Reported measurements

When Hf (P63/mmc, hcp) is measured, the Debye temperature is 252 K.